Reported measurements

formula & method & breakdown field [MV/cm] \\
\hline
Na0.88Bi0.096Sr0.024Nb0.892Fe0.108O3 (ceramic, relaxor antiferroelectric solid solution) & experiment & 0.98 \\
Al2O3 (film, dc, anodized film 6000 A thick, 298 K) & experiment & 1.5 \\
Si (300 K) & experiment & 0.2 \\
GaAs (approximate value) & experiment & 0.35 \\
SiO2 (amorphous, fused quartz) & experiment & 0.3 \\
Y3Al5O12 (Nd-doped, rms optical field, 30 ps laser pulses, bulk) & experiment & 9.8 \\
SiC (P63mc, 6H, donor density 3e16 cm-3, along c, 298 K) & experiment & 3 \\
BN (hexagonal) & experiment & 0.35 \\
Gd2O3 (film) & experiment & 3.5 \\
Y2O3 (film) & experiment & 4 \\
Si (n-type, doping 1e17 cm-3) & experiment & 0.57 \\
SiO2 (amorphous, film, deposited from SiCl2H2 + N2O at 900 C, contains Cl) & experiment & 10 \\
SiC (F-43m, 3C, donor density 3e16 cm-3, 298 K) & experiment & 1.4 \\